By experiment, one obtains for RbSb2F7 (monoclinic) a unit cell of a = 12.393 Å, b = 6.568 Å, c = 8.768 Å.

Measurements on LiFe2F6 (P42/mnm, trirutile) yield a unit cell of c = 9.29 Å.

Measurements on LiFeO2 (LiFeO2 type) yield a unit cell of a = 4.141 Å.

Measurements on Al2Si4O10(OH)2 (pyrophyllite, 2M1 mica type) yield a unit cell of a = 5.14 Å, b = 8.9 Å, c = 18.55 Å.